| compound | Néel temperature [K], lab-measured |
|---|---|
| CuSO4 (CuSO4 type) | 35 |
| CsNiF3 (2L perovskite, three-dimensional ordering of ferromagnetic chains) | 2.613 |
| CaCoSiO4 | 16 |
| ErNi2B2C | 5.8 |
| FeGe (B35) | 412 |
| PrBa1.9Ca0.1Cu3O7 (polycrystal, approximate; annealed in oxygen, oxygen content nominal (printed as Oy)) | 16 |
| MnTe (P63/mmc, α, NiAs type, approximate) | 310 |
| HoRh2Si2 (I4/mmm, ThCr2Si2 type, earlier literature value) | 27 |